Experimental results

compound	interstitial migration energy (measured) [eV]
AgCl (non-collinear interstitialcy, for Ag)	0.14
Si (interstitial 3d impurity, migration enthalpy from diffusion, for Ni)	0.47
W (Im-3m, bcc, for W)	0.05
Fe (Im-3m, bcc, for H)	0.07
AgCl (jump enthalpy, collinear interstitialcy, for Ag)	0.018
Si (self-interstitial, float-zone, undoped, derived from metal diffusion, for Si, 1143 to 1481 K)	1.77
Si (for Au)	0.4
NaClO3 (for Na)	0.85
PbF2 (Fm-3m, fluorite, anion interstitial, well below Tc, for F)	0.5
Si (neutral interstitial Fe, approximate, debated, for Fe)	0.84
BaF2 (Fm-3m, fluorite, free interstitial, migration enthalpy, for F)	0.76
Si (for C)	0.8
UO2 (hyperstoichiometric UO2+x, large x or low temperature, for O)	0.52
SrF2 (Fm-3m, fluorite, anion interstitial motion enthalpy, for F)	0.8
SrF2 (for F)	0.75
Si (positively charged interstitial Fe, introduced by quenching, for Fe)	0.78